{"formula": "Mg5Hg3 (P63/mcm, D8_8)", "source": "measured", "unit cell": "a = 8.24 Å, c = 5.92 Å"}
{"formula": "ZnO (P63mc, film, wurtzite, Al-doped, Al/Zn 0.01, sol-gel, annealed at 800 C)", "source": "measured", "unit cell": "a = 3.241 Å, c = 5.187 Å"}
{"formula": "Pb5Sb4S11 (boulangerite, monoclinic 8 A cell)", "source": "measured", "unit cell": "a = 21.61 Å, b = 23.54 Å, c = 8.08 Å"}
{"formula": "Pu (γ, 483 K)", "source": "measured", "unit cell": "a = 3.159 Å, b = 5.768 Å, c = 10.162 Å"}
{"formula": "Ca5Si6O17(H2O)5 (tobermorite 11A MDO2, B11m setting, unique axis c, gamma 123.25 deg)", "source": "measured", "unit cell": "a = 6.735 Å, b = 7.385 Å, c = 22.487 Å"}
{"formula": "Mg2Ni (hexagonal Mg2Ni type)", "source": "measured", "unit cell": "a = 5.19 Å, c = 13.22 Å"}
{"formula": "Si3N4 (hexagonal, 300 K)", "source": "measured", "unit cell": "a = 7.75 Å"}
{"formula": "HgNaPO4", "source": "measured", "unit cell": "a = 5.883 Å, b = 9.401 Å, c = 6.448 Å"}
{"formula": "Fe13Ge8 (P63/mmc, η)", "source": "measured", "unit cell": "a = 7.976 Å, c = 4.993 Å"}
{"formula": "Cr", "source": "measured", "unit cell": "a = 2.9 Å"}
{"formula": "Fe2GeSe4 (polycrystal, orthorhombic)", "source": "measured", "unit cell": "a = 13.069 Å, b = 7.559 Å, c = 6.204 Å"}
{"formula": "Fe4Sc2H5 (P63/mmc, MgNi2 type)", "source": "measured", "unit cell": "a = 5.18 Å, c = 16.67 Å"}
{"formula": "CsErSiS4 (orthorhombic)", "source": "measured", "unit cell": "a = 6.317 Å, b = 6.653 Å, c = 17.659 Å"}
{"formula": "RbClO4 (barite type)", "source": "measured", "unit cell": "a = 9.252 Å, b = 5.789 Å, c = 7.472 Å"}
{"formula": "Cd(OH)1.33Cl0.67 (P-3m1, C6 type)", "source": "measured", "unit cell": "a = 3.58 Å, c = 5.54 Å"}
{"formula": "Cs0.7Ti1.825O4 (powder, lepidocrocite type)", "source": "measured", "unit cell": "a = 3.8 Å, b = 17.4 Å, c = 2.9 Å"}
{"formula": "Ag2CdSnS4 (wurtzite-like, 300 K)", "source": "measured", "unit cell": "a = 4.111 Å, b = 7.038 Å, c = 6.685 Å"}
{"formula": "CrF3 (orthorhombic, prepared from solution, 298 K)", "source": "measured", "unit cell": "a = 7.276 Å, b = 12.48 Å, c = 7.364 Å"}
{"formula": "NaSCN (Pmcn setting, 81 K)", "source": "measured", "unit cell": "a = 4.038 Å, b = 5.602 Å, c = 13.281 Å"}
{"formula": "BeF2 (low cristobalite type)", "source": "measured", "unit cell": "c = 6.74 Å"}
{"formula": "NiGa2O4 (Fd-3m, inverse spinel)", "source": "measured", "unit cell": "a = 8.258 Å"}
{"formula": "Cu2FeGeSe4 (tetragonal)", "source": "measured", "unit cell": "c = 11.03 Å"}
{"formula": "NdFeO3 (Pbnm setting)", "source": "measured", "unit cell": "a = 5.453 Å, b = 5.584 Å, c = 7.768 Å"}
{"formula": "Ba10(ReO5)6CO3 (P63cm, apatite)", "source": "measured", "unit cell": "a = 10.938 Å, c = 7.788 Å"}